Laboratory data

## SnS2 (P-3m1, hexagonal, 298.15 K)
Measured results
heat capacity: 70.1 J/(mol K)

## Ru (mean over 0-100 C, 273 to 373 K)
Measured results
heat capacity: 25.3 J/(mol K)